Table 6. Band gap of some solids
Material	$E_g$ (eV)
zinc silicon arsenide (ZnSiAs2)	1.7
rhenium disilicide (ReSi2)	0.13